Laboratory data

[experimental] MgHPO3(H2O)6 (R3, shorter of two Mg-O distances, for Mg-O): bond length = 2.056 Å
[experimental] Cs (cI2, for Cs-Cs, 298 K): bond length = 5.318 Å
[experimental] MoP2 (MoP2 type (oC12), shortest Mo-Mo distance, for Mo-Mo): bond length = 3.145 Å
[experimental] CrP (Pnma, MnP type, metal-metal distance, for Cr-Cr): bond length = 2.782 Å
[experimental] Mn0.88CoSi (Pnma, powder, TiNiSi type, d1, one of two nearest Mn-Mn distances, for Mn-Mn, 298 K): bond length = 3.11 Å
[experimental] V8O15 (P-1, Magnéli phase, triclinic, V1-V2 sites, between chains, metallic phase, for V-V, 298 K): bond length = 2.78 Å
[experimental] K2Cu(SO4)2(H2O)6 (Tutton salt, Cu-O(8), long axial bond, for Cu-O, 298 K): bond length = 2.278 Å
[experimental] Np(NpO2)2(SeO3)3 (Np(1) neptunyl bond, for Np-O): bond length = 1.883 Å
[experimental] CaGa2S4 (Fddd, powder, orthorhombic, doped with 6 mol% Eu2+, for Ca-S): bond length = 3 Å
[experimental] Mg2Si2O6 (P21/c, primitive clinopyroxene (clinoenstatite), mean of 4, SiA site, for Si-O): bond length = 1.64 Å
[experimental] BeS (F-43m, zincblende, for Be-S): bond length = 2.1 Å
[experimental] H2O (ice Ic, hydrogen-bonded O...O distance, for O-O, 193 K): bond length = 2.75 Å
[experimental] SrSn(PO4)2 (C2/c, shortest of several distances, for Sr-O, 298 K): bond length = 2.599 Å
[experimental] Ti4O7 (average over Ti(3)O6 octahedron, for Ti-O, 298 K): bond length = 2.004 Å
[experimental] VC (Fm-3m, NaCl type (B1), for V-C): bond length = 2.091 Å
[experimental] Na2CuF4 (P21/c, four short bonds of distorted octahedron, for Cu-F): bond length = 1.91 Å